Measured properties

[measured] Pt0.977Fe0.023: Curie temperature = 21.5 K
[measured] GdFe2: Curie temperature = 785 K
[measured] Nd(Co0.89Fe0.11)9Si2 (I41/amd, polycrystal, BaCd11-derived tetragonal): Curie temperature = 521 K
[measured] Er (P63/mmc, hcp, transition to helical ferromagnetic structure with net c-axis moment): Curie temperature = 19 K